In the laboratory, K2SiF6 (3s, charging-corrected, relative to vacuum, for K) shows a core-level binding energy of 38.6 eV. According to lab measurements, Ru (3s1/2, for Ru) has a core-level binding energy of 585 eV. According to lab measurements, Tl (4s, for Tl) has a core-level binding energy of 846.4 eV. In the laboratory, MoSi2 (2p3/2, for Si) shows a core-level binding energy of 99.6 eV.